Laboratory data

H2O (hexagonal ice) by measurement -> unit cell a = 4.52 Å, c = 7.37 Å
KLiO by measurement -> unit cell a = 8.62 Å, b = 6.4 Å, c = 6.42 Å
RbBi3S5 (non-standard setting Pmnn) by measurement -> unit cell a = 4.16 Å, b = 12.9 Å, c = 18.48 Å
ZrO2 (monoclinic (baddeleyite), 298 K) by measurement -> unit cell a = 5.17 Å
LiFePO4 (powder, olivine, regenerated, 0.5246% Al impurity) by measurement -> unit cell a = 10.33 Å, b = 6.01 Å, c = 4.69 Å
In2S3 (α, cubic, γ-Al2O3 type) by measurement -> unit cell a = 5.36 Å
Cu2ZnSn(S0.16Se0.84)4 (film) by measurement -> unit cell a = 5.65 Å, c = 11.27 Å
InN (F-43m, film, zincblende, film on GaAs containing both polytypes) by measurement -> unit cell a = 4.98 Å
MnSn(SO4)3 (rhombohedral, hexagonal setting) by measurement -> unit cell a = 8.27 Å, c = 23.2 Å
Ag3AsO4 (P-43n, H2_1 type, 90 K) by measurement -> unit cell a = 6.13 Å
TmFeCoO4 (R-3m, (1,1)-type) by measurement -> unit cell a = 3.46 Å, c = 25.17 Å
NaCaPO4 (α, phase stable above 680 C) by measurement -> unit cell a = 9.32 Å, b = 6.83 Å, c = 5.22 Å
ErBa2Cu3O7 (orthorhombic 1-2-3) by measurement -> unit cell a = 3.81 Å, b = 3.88 Å, c = 11.66 Å
ErBa2Cu3O7 (ceramic, layered perovskite) by measurement -> unit cell a = 3.88 Å, b = 3.8 Å, c = 11.63 Å
Sr (Fm-3m, α, fcc, 298 K) by measurement -> unit cell a = 6.08 Å
Bi7In3Pb4S18 (In partially substituted by Bi) by measurement -> unit cell a = 21.02 Å, b = 4.01 Å, c = 18.9 Å
NH4Ag4I5 by measurement -> unit cell a = 11.19 Å
NiZr2 (tetragonal) by measurement -> unit cell a = 6.42 Å, c = 5.3 Å
Cs4Sn5S12(H2O)2 (orthorhombic) by measurement -> unit cell a = 14.12 Å, b = 13.12 Å, c = 16.27 Å
PbS2O3 (orthorhombic) by measurement -> unit cell a = 7.18 Å, b = 6.92 Å, c = 16.12 Å
Ti (β, cI2) by measurement -> unit cell a = 3.31 Å
Nb0.11Re0.56(TiZrHf)0.33 (P63/mmc, powder, hcp, 298 K) by measurement -> unit cell a = 5.25 Å, c = 8.59 Å
Na2Mg3Fe2Si8O22(OH)2 (magnesio-riebeckite) by measurement -> unit cell b = 17.91 Å
Cs2LiSmCl6 (Fm-3m, elpasolite (cubic K2NaAlF6 type)) by measurement -> unit cell a = 10.58 Å